Reported measurements

formula & method & elastic constant C14 [GPa] \\
\hline
LiNbO3 & experiment & 8.5 \\
CaCO3 (R-3c, calcite, 300 K) & experiment & -21 \\
Se (trigonal, 298 K) & experiment & 5.6 \\
AlPO4 (berlinite) & experiment & -13 \\
Ag3SbS3 (pyrargyrite) & experiment & -0.4 \\
Te (trigonal, 298 K) & experiment & 13 \\
Ca3(VO4)2 (R3c, II, trigonal) & experiment & 4.5 \\
AlPO4 (berlinite) & experiment & -13 \\